Measured properties

Experiments find that Bi (5p3/2, for Bi) has a core-level binding energy of 93.1 eV.
Experiments find that AgO (3d5/2, for Ag) has a core-level binding energy of 367.4 eV.
Experiments find that CoGa2O4 (Ga 2p3/2, for Ga) has a core-level binding energy of 1118.5 eV.
Experiment gives W (5p3/2, for W) a core-level binding energy of 37.2 eV.
Experiments find that Ge (3d, Ge surface, for Ge, 298 K) has a core-level binding energy of 29.3 eV.
Experiments find that Ga (3p3/2, for Ga) has a core-level binding energy of 100 eV.
Experiments find that SiO2 (amorphous, film, Si 2p, thermal wet oxide on Si(111), for Si) has a core-level binding energy of 103.7 eV.
Experiment gives CuInSe2 (3d5/2, p-type, as-grown Bridgman crystal, for In) a core-level binding energy of 444.7 eV.
Experiment gives Sr (3d5/2, for Sr) a core-level binding energy of 134.1 eV.
Experiment gives CoSiF6 (2p3/2, for Co) a core-level binding energy of 783.6 eV.
Experiment gives Mg3Si4O10(OH)2 (talc, 2p, for Mg) a core-level binding energy of 50.46 eV.
Experiments find that LiOH (O 1s, for O) has a core-level binding energy of 532 eV.
Experiments find that Hf(IO3)4 (4f, ionization energy from vacuum level, lower-energy peak, for Hf) has a core-level binding energy of 25.6 eV.
Experiment gives Ag (3d5/2, for Ag) a core-level binding energy of 368 eV.
Experiment gives CdO (Cd 4d, for Cd) a core-level binding energy of 11 eV.
Experiment gives Cu (Cu 2p, sputter-cleaned, for Cu) a core-level binding energy of 932.6 eV.
Experiments find that Ca (3p, for Ca) has a core-level binding energy of 26 eV.
Experiment gives Mo (4p1/2, for Mo) a core-level binding energy of 37.6 eV.
Experiments find that KF (2p3/2, for K) has a core-level binding energy of 294 eV.
Experiment gives Mo0.9Re0.1S2 (3d5/2, Mo surrounded by 6 Mo atoms, for Mo) a core-level binding energy of 229.6 eV.
Experiments find that Se (trigonal, Se 3p3/2, for Se) has a core-level binding energy of 161.3 eV.
Experiments find that Sm (4d, for Sm) has a core-level binding energy of 130 eV.
Experiments find that TiO2 (film, 2p3/2, surface carrying Pt deposit (Pt/Ti 0.1), reduced in Ar at 550 C, for Ti) has a core-level binding energy of 458.7 eV.
Experiments find that Zn (3p3/2, relative to Fermi level, for Zn) has a core-level binding energy of 88.6 eV.
Experiments find that Bi (4s, for Bi) has a core-level binding energy of 939 eV.
Experiment gives Re2O7 (4f7/2, for Re) a core-level binding energy of 46.7 eV.
Experiment gives La2O3 (film, 3d5/2, for La) a core-level binding energy of 835.3 eV.
Experiment gives Zr2Co (2p3/2, relative to Fermi level, for Co) a core-level binding energy of 778.7 eV.
Experiment gives Zn (L2 (2p1/2), for Zn) a core-level binding energy of 1044 eV.
Experiments find that TiO2 (N 1s, N-doped TiO2, substitutional N on O site, for N) has a core-level binding energy of 396 eV.
Experiment gives Cd (4d3/2, for Cd) a core-level binding energy of 11.46 eV.
Experiments find that As2S3 (3d, for As) has a core-level binding energy of 43.7 eV.